Laboratory data

LiBr (from polynomial fit to data, 298.15 K) | measured | heat capacity 49.059 J/(mol K)
ZnS (F-43m, sphalerite) | measured | heat capacity 46 J/(mol K)
Fe2O3 (α, 298 K) | measured | heat capacity 103.8 J/(mol K)
CuS (298 K) | measured | heat capacity 47.8 J/(mol K)
NiSO4(H2O)6 (mean over the temperature range, 291 to 325 K) | measured | heat capacity 343 J/(mol K)
Be3N2 (α, 298.15 K) | measured | heat capacity 64.358 J/(mol K)
Zn | measured | heat capacity 25.49 J/(mol K)
BaCO3 (Pnma, witherite, 296 K) | measured | heat capacity 85 J/(mol K)
CuF2 (P21/c, monoclinic, 298 K) | measured | heat capacity 65.6 J/(mol K)
Be (polycrystal) | measured | heat capacity 16.76 J/(mol K)
Nb (293 K) | measured | heat capacity 24.8 J/(mol K)
Ir (Fm-3m, fcc, 298 K) | measured | heat capacity 24.98 J/(mol K)